Values from experiment

When La0.5Ca0.5MnO3 is measured, the magnetic order is antiferromagnetic. When NH4MnF3 (canted) is measured, the magnetic order is antiferromagnetic. Researchers measured Mn2Sn (P63/mmc, Ni2In (B8_2) type, phase usually Mn-deficient) and found that its magnetic order is ferrimagnetic. Researchers measured Gd3Mn2GaGe2O12 (Ia-3d, ceramic, garnet) and found that its magnetic order is ferrimagnetic. When CeInAg2 (first-type AF) is measured, the magnetic order is antiferromagnetic. When YCo3AlB is measured, the magnetic order is ferromagnetic. Researchers measured MnNb3S6 (easy axis perpendicular to c) and found that its magnetic order is ferromagnetic. When CuSO4(H2O)5 is measured, the magnetic order is antiferromagnetic.